Values from experiment

Researchers measured Si (amorphous, film, donor hopping, glow-discharge film, P-doped and B-compensated, donors 3.0e18 cm-3, drift, 298 K) and found that its electron mobility is 0.0005 cm²/(V s).